Researchers measured Ca9Y(PO4)7 (R3c, powder, whitlockite-type) and found that its ferroelectric Curie temperature is 823 K.
When TbMnO3 (Pnma, GdFeO3 type perovskite, approximate, onset of spontaneous polarisation with cycloidal spin order) is measured, the ferroelectric Curie temperature is 28 K.
Researchers measured CsH2AsO4 (KDP type) and found that its ferroelectric Curie temperature is 143 K.
When Sn2P2S6 (second-order transition, 2/m to m) is measured, the ferroelectric Curie temperature is 337 K.
When Na0.5K0.5NbO3 (ceramic, hot pressed or air fired) is measured, the ferroelectric Curie temperature is 693 K.
When Sr3Fe2F12 is measured, the ferroelectric Curie temperature is 700 K.
Researchers measured TbMnO3 (orthorhombic, spin-cycloid onset, improper ferroelectric) and found that its ferroelectric Curie temperature is 27 K.
Researchers measured KH2PO4 (most quoted literature value) and found that its ferroelectric Curie temperature is 123 K.